Experimental results

[experimental] Al2O3: Knoop hardness = 2100 kgf/mm²
[experimental] TiC (298 K): Knoop hardness = 2460 kgf/mm²
[experimental] SiO2 (amorphous): Knoop hardness = 615 kgf/mm²
[experimental] TiN (film, approximate, PACVD at 650 °C and 550 V, HK0.01): Knoop hardness = 2400 kgf/mm²